Reported measurements

| compound | unit cell, experimental |
|---|---|
| CuRh2S4 (Fd-3m, cuprorhodsite) | a = 9.79 Å |
| ThSiO4 (huttonite (monazite type), P21/n setting, flux-grown) | a = 6.78 Å, b = 6.97 Å, c = 6.5 Å |
| YFe10.8Ti1.2 (I4/mmm, ThMn12 type) | a = 8.51 Å, c = 4.79 Å |
| Ce3S4 | a = 8.62 Å |